Laboratory data

Measurements on PbTe (solid at melting point, 1190 K) yield a density of 7.69 g/cm³.

Measurements on Ca3Ga2N4 (α, monoclinic) yield a density of 4.211 g/cm³.

Measurements on Fe7Si8O22(OH)2 (grünerite) yield a density of 3.6 g/cm³.

By experiment, one obtains for Sr0.835Mg0.67Al10.33O17 (β''-Al2O3) a density of 3.469 g/cm³.

By experiment, one obtains for K2.4Ga2.4Ge1.6Se8 (tetragonal, calculated from X-ray cell) a density of 4.093 g/cm³.

By experiment, one obtains for Ca2Al(AlSi3O10)(OH)2 (Pma2, prehnite) a density of 2.9 g/cm³.

Measurements on Ce (Fm-3m, α, fcc, 93 K) yield a density of 8.24 g/cm³.

Measurements on (NH4)2S2O8 (288 to 298 K) yield a density of 1.98 g/cm³.

Measurements on Pb7Ca2Al12Si36O99(H2O)32 (Amm2, maricopaite) yield a density of 2.94 g/cm³.

Measurements on N2 (face-centred cubic) yield a density of 1.026 g/cm³.

By experiment, one obtains for Ba (at STP) a density of 3.594 g/cm³.

Measurements on LiAlH4 yield a density of 0.92 g/cm³.